SmS (Fm-3m, black (NaCl type), to golden metallic phase, approximate value) was studied experimentally, and its transition pressure equals 0.65 GPa.
As measured, AgI (I, to III, 485.5 K) is found to have a transition pressure of 0.6374 GPa.
As measured, Al0.6CoCrFeNi (fcc, to hcp, silicone oil or helium medium) is found to have a transition pressure of 17.5 GPa.
Si44I10 (to amorphous, pressure of completion) was studied experimentally, and its transition pressure equals 47 GPa.